{"formula": "PbU4O13(H2O)4 (richetite)", "source": "experimental", "unit cell": "a = 20.81 Å, b = 12.06 Å, c = 16.3 Å"}